Laboratory data

- Ce (293 K): thermal conductivity (experimental) 11 W/(m K)
- Bi0.7Sb1.3Te3 (film, across film plane, 1250 nm thick, PLD, 298 K): thermal conductivity (experimental) 1 W/(m K)
- Si3N4 (ceramic): thermal conductivity (experimental) 18 W/(m K)
- Si3N4 (exact composition may vary): thermal conductivity (experimental) 19 W/(m K)
- Ag (purity above 99.98%, 573.15 K): thermal conductivity (experimental) 407 W/(m K)
- Ni (600 K): thermal conductivity (experimental) 64 W/(m K)
- Si0.8Ge0.2 (bulk alloy, approximate, 298 K): thermal conductivity (experimental) 9 W/(m K)
- Pb (fcc, 298 K): thermal conductivity (experimental) 35 W/(m K)